Laboratory data

- Na2SO4(H2O)10 (298.15 K): formation enthalpy (measured) -4320 kJ/mol
- Na2SO3(H2O)7 (298 K): formation enthalpy (measured) -3153 kJ/mol
- GaAs (F-43m, zincblende, 298.15 K): formation enthalpy (measured) -74.1 kJ/mol
- XeF2 (solid, 298 K): formation enthalpy (measured) -164 kJ/mol
- SiC (F-43m, 3C, 298 K): formation enthalpy (measured) -62.7 kJ/mol
- LiBH4: formation enthalpy (measured) -200 kJ/mol
- Cr23C6 (298 K): formation enthalpy (measured) -328.44 kJ/mol
- MoO2 (monoclinic): formation enthalpy (measured) -589 kJ/mol
- TiS (hexagonal, 298 K): formation enthalpy (measured) -269 kJ/mol
- TbOCl (298 K): formation enthalpy (measured) -985 kJ/mol
- BeSO4 (298 K): formation enthalpy (measured) -1198 kJ/mol
- Sn (grey, relative to white Sn): formation enthalpy (measured) -2.1 kJ/mol
- Sr2U3O11 (298.15 K): formation enthalpy (measured) -5242.9 kJ/mol
- MnF3 (298.15 K): formation enthalpy (measured) -1071 kJ/mol
- As2O5 (amorphous, 298 K): formation enthalpy (measured) -915.9 kJ/mol
- Be3N2 (cubic, 298 K): formation enthalpy (measured) -589.5 kJ/mol